Experimental results

Experiments find that SiC (ceramic, insulating ceramic with small BeO or B2O3 addition, highest value) has a thermal conductivity of 270 W/(m K).
Experiment gives Al2O3 (sapphire, 100 K) a thermal conductivity of 450 W/(m K).
Experiment gives Nb (normal state, RRR = 33, 10 K) a thermal conductivity of 55 W/(m K).
Experiment gives ThN (total) a thermal conductivity of 55.4 W/(m K).
Experiments find that Tl2Te3 (polycrystal, lattice part, hot-pressed, approximate) has a thermal conductivity of 0.5 W/(m K).
Experiments find that Ti2AlC0.5N0.5 (lattice part, 298 K) has a thermal conductivity of 12.4 W/(m K).
Experiment gives ZnSe (CVD material, 300 K) a thermal conductivity of 18 W/(m K).
Experiments find that ZnO (P63mc, wurtzite, after annealing in nitrogen-hydrogen mixture) has a thermal conductivity of 46 W/(m K).
Experiments find that BeO (ceramic, 99.5% beryllia, 298 K) has a thermal conductivity of 250 W/(m K).
Experiment gives Al (welding data) a thermal conductivity of 229 W/(m K).
Experiment gives MoS2 (film, 240 nm thick, along c, 298 K) a thermal conductivity of 2 W/(m K).
Experiment gives Cu0.706Zn0.294 (293 K) a thermal conductivity of 120 W/(m K).
Experiments find that Cu0.58Ni0.42 (291 K) has a thermal conductivity of 22.6 W/(m K).
Experiments find that AlN (ceramic, sintered with 1.0 wt% Y2O3, 298 K) has a thermal conductivity of 240 W/(m K).
Experiments find that P (black, 73 K) has a thermal conductivity of 37 W/(m K).
Experiments find that Pd (pure, 273.15 K) has a thermal conductivity of 68.617 W/(m K).
Experiments find that Mg2Al4Si5O18 (cordierite, 773 K) has a thermal conductivity of 2 W/(m K).
Experiment gives Cu (1300 K) a thermal conductivity of 322.1 W/(m K).
Experiments find that CdSnAs2 has a thermal conductivity of 7 W/(m K).
Experiment gives BeO (ceramic, sintered, 373 K) a thermal conductivity of 219 W/(m K).
Experiment gives Ar (solid, 84 K) a thermal conductivity of 0.297 W/(m K).
Experiments find that CaGdAlO4 (I4/mmm, undoped, along c) has a thermal conductivity of 6.9 W/(m K).
Experiment gives Co (300 K) a thermal conductivity of 94.9 W/(m K).
Experiments find that PbMoO4 (I41/a, scheelite, 298 K) has a thermal conductivity of 1.5 W/(m K).